Reported measurements

BeO (hexagonal, 298 K) was studied experimentally, and its elastic constant C55 equals 153 GPa.